Measured properties

According to lab measurements, (Ba0.85Ca0.15)(Ti0.9Zr0.1)O3 (ceramic, poled) has a piezoelectric coefficient d33 of 423 pC/N.